By experiment, one obtains for GaP (with Au) a Schottky barrier for holes of 0.94 eV.

By experiment, one obtains for GaAs (p-type, with Au) a Schottky barrier for holes of 0.42 eV.

By experiment, one obtains for GaN (chemically cleaned, air-exposed surface, with Ti) a Schottky barrier for holes of 2.3 eV.

By experiment, one obtains for Si ((100) face, p-type Si, with Sb) a Schottky barrier for holes of 0.19 eV.

Measurements on GaAs (p-type, with Al) yield a Schottky barrier for holes of 0.67 eV.

By experiment, one obtains for Si ((100) face, 3.6e+16 carriers per cm³, p-type; epitaxial NiSi2, inhomogeneous interface with about 10% facets, with NiSi2) a Schottky barrier for holes of 0.74 eV.

Measurements on CuInSe2 (effective, with In) yield a Schottky barrier for holes of 0.62 eV.

By experiment, one obtains for Hg0.68Cd0.32Te (p-type, with Cr) a Schottky barrier for holes of 0.275 eV.

By experiment, one obtains for GaAs (p-type, with Au) a Schottky barrier for holes of 0.52 eV.

By experiment, one obtains for CdTe (p-type, stoichiometric surface, cleaved or hydrogen heat treated, with Cr) a Schottky barrier for holes of 0.99 eV.

By experiment, one obtains for SiC (P63mc, 6H, p-type, after 800 C 2 h vacuum anneal, with W) a Schottky barrier for holes of 1.57 eV.

By experiment, one obtains for CuInSe2 (film, 1.1e+19 carriers per cm³, chalcopyrite, as-deposited polycrystalline electrodeposited film, Cu/In 1.01, ideality factor much greater than one, with Al, 298 K) a Schottky barrier for holes of 0.48 eV.

By experiment, one obtains for CdTe ((100) face, as-deposited electroless contact, HNO3-HI-tartaric acid etch, with Au) a Schottky barrier for holes of 0.45 eV.

By experiment, one obtains for GaSe (with Au) a Schottky barrier for holes of 0.52 eV.

By experiment, one obtains for AlSb (p-type, with Au, 300 K) a Schottky barrier for holes of 0.55 eV.

Measurements on GaAs (vacuum-cleaved surface, with Al, 298 K) yield a Schottky barrier for holes of 0.63 eV.

By experiment, one obtains for SiC (4H, before anneal, with Ni) a Schottky barrier for holes of 1.56 eV.

By experiment, one obtains for GaN (chemically cleaned, air-exposed surface, with Ni) a Schottky barrier for holes of 1.9 eV.

Measurements on Si (p-type Si, with Er) yield a Schottky barrier for holes of 0.68 eV.

By experiment, one obtains for SiC (P63mc, 6H, p-type, with Ag) a Schottky barrier for holes of 1.15 eV.

Measurements on SiC (P63mc, (0001) face, 4H, annealed at 300 C, with Ti) yield a Schottky barrier for holes of 1.94 eV.

Measurements on Si ((100) face, silicide film annealed at 400-450 C, with ErSi2) yield a Schottky barrier for holes of 0.72 eV.

By experiment, one obtains for Si (p-type, with IrSi) a Schottky barrier for holes of 0.13 eV.

By experiment, one obtains for AlSb (interface Fermi level relative to valence-band maximum, with Au) a Schottky barrier for holes of 0.55 eV.